Measured properties

compound & method & heat capacity [J/(mol K)] \\
\hline
Fe (historical 1819 measurement) & experiment & 26 \\
PbTiO3 (macedonite, 298.15 K) & experiment & 104 \\
Sr & experiment & 25 \\
AgCl (298 K) & experiment & 51 \\